Energy gap
- AlOs: 0 eV
- Al2Mg3: 0 eV